Reported measurements

compound	surface energy (experimental) [J/m²]
BaF2 (Fm-3m, fluorite)	0.35
MgO ((001) face, in air, 298 K)	1.15
Zn ((0001) face, in liquid nitrogen, 77 K)	0.575
LiF ((100) face, in liquid nitrogen, 77 K)	0.3
BaF2 (Fm-3m, fluorite)	0.28
KCl ((100) face, fracture energy)	0.11
SrF2 (Fm-3m, fluorite)	0.42
MgO ((001) face, in vacuum, 77 K)	1.3
Zn (P63/mmc, (0001) face, hcp)	0.575
NaCl ((100) face, 298 K)	0.3
Si ((111) face, fracture energy)	1.2
NaCl ((001) face, in vacuum, 77 K)	0.283
KCl (298 K)	0.11
LiF	0.34
ZnSe ((110) face, fracture energy)	0.6
C ((111) face, diamond)	5.5
CaCO3 ((10-11) face, calcite)	0.23
Ni ((110) face, 1490 K)	1.9
InP ((110) face, fracture surface energy)	0.86
NaCl (Fm-3m, (100) face, NaCl structure)	0.31
Si ((111) face, low temperature)	1.2
LiF (fracture surface energy by cleavage, in liquid N2, 77 K)	0.4
SrF2 ((111) face)	0.43
Si (Fd-3m, (100) face, diamond)	1.36